Reported measurements

| formula | defect level above the valence band [meV], lab-measured |
|---|---|
| GaAs (acceptor on As site, for Sn) | 171 |
| Ge (acceptor, ionisation energy, for Tl) | 13.1 |
| InN (film, acceptor, lightly doped, for Mg, 16 K) | 61 |
| ZnSe (shallow substitutional acceptor, for Li) | 115 |
| SiC (P63mc, 4H, acceptor, for B) | 285 |
| ZnO (film, acceptor, heavily Sb-doped p-type, approximate, from charge-balance fit, probably SbZn-2VZn complex, for Sb) | 100 |
| ZnO (acceptor, from donor-acceptor pair line, N-implanted, for N) | 177 |
| ZnO (shallow acceptor, ascribed to Li on Zn site, only for growth or diffusion below 700 C, approximate, for Li) | 300 |
| GaAs (acceptor on Ga site, low concentration, for Cd) | 34.7 |
| GaP (acceptor, P site, for Si) | 202 |
| SiC (4H, acceptor, shallowest reported, for B) | 285 |
| SiC (4H, shallow acceptor, for B) | 285 |
| In0.49Ga0.51P (film, acceptor, Zn-doped layers, low temperature, for Zn) | 21 |
| Ga0.8In0.2As0.12Sb0.88 (film, double acceptor, shallower level, tentative assignment, undoped p-type, for group-III-on-V antisite) | 24 |
| GaAs (deep level, one of two listed, for Co) | 560 |
| ZnSe (acceptor, approximate, for N) | 110 |
| InP (film, acceptor, approximate activation energy, MBE-grown at high P4 pressure, for Mn) | 280 |
| GaSb (acceptor, for Si, 1.8 K) | 9.4 |
| ZnSe (acceptor, anion site, for P) | 600 |
| SiC (4H, acceptor, approximate, for Al) | 200 |
| Ge (acceptor, ground-state ionization energy, for Tl) | 13.43 |
| GaAs (acceptor, from 20 K and 80 K spectra, for Cd) | 34.5 |
| ZnSe (acceptor, for Cu) | 750 |
| In0.53Ga0.47As (acceptor, approximate value, for Be) | 27 |